Reported measurements

- H2O (ice, triple point, ITS-90 fixed point): melting point (experimental) 273.16 K
- Ge (cr): melting point (experimental) 1211.4 K
- TiSi2 (approximate, rounded value): melting point (experimental) 1800 K
- SiO2 (quartz, metastable melting of quartz): melting point (experimental) 1823 K
- NH3 (solid): melting point (experimental) 195.2 K
- NaBO2 (hexagonal): melting point (experimental) 1240 K
- ZrO2: melting point (experimental) 2970 K
- K: melting point (experimental) 336.8 K
- Li2SO4 (F-43m, β): melting point (experimental) 1132 K
- BaSi2O5 (orthorhombic): melting point (experimental) 1690 K
- Ni2Al3: melting point (experimental) 1405 K
- Br (solid): melting point (experimental) 267 K
- GaP (F-43m, zincblende): melting point (experimental) 1749 K
- K2Ge2O5: melting point (experimental) 1073 K
- Zn4Sb3 (β, monoclinic): melting point (experimental) 836 K
- CsHF2: melting point (experimental) 453 K